Values from experiment

Experiments find that Ta (D/Ta = 0.038, for D) has a diffusion prefactor D0 of 0.00046 cm²/s.
Experiments find that Fe78B13Si9 (amorphous, cathodic charging at 100 A/m2, for H) has a diffusion prefactor D0 of 8.9e-05 cm²/s.
Experiment gives SiO2 (amorphous, vitreous silica, for He, 297 to 573 K) a diffusion prefactor D0 of 0.0003 cm²/s.
Experiment gives Sn (tetragonal, for Ag, along c) a diffusion prefactor D0 of 0.0071 cm²/s.